Laboratory data

SrTiO3 (cubic perovskite, La- or Nb-doped, n-type, 298 K) was studied experimentally, and its thermal conductivity equals 12 W/(m K).
Fe was studied experimentally, and its thermal conductivity equals 76.1 W/(m K).
PbTe (n-type, doped with 0.03 mol% PbI2, 773 K) was studied experimentally, and its thermal conductivity equals 1.38 W/(m K).
MgF2 (polycrystal, hot-pressed Irtran window material, 329 K) was studied experimentally, and its thermal conductivity equals 14.6 W/(m K).
As measured, V (bcc, 298 K) is found to have a thermal conductivity of 31 W/(m K).
As measured, Te (approximate value, 298 K) is found to have a thermal conductivity of 2 W/(m K).
As measured, BeO (ceramic, α, 99.5% BeO, 2.90 g/cm3, 1073 K) is found to have a thermal conductivity of 29 W/(m K).
As measured, ThO2 (sample density 9110 kg/m3, 600 K) is found to have a thermal conductivity of 6.6 W/(m K).